CdTe (polycrystal, near infrared transmission peak) by measurement -> refractive index 2.7
HBO2 (at 589 nm, cubic) by measurement -> refractive index 1.619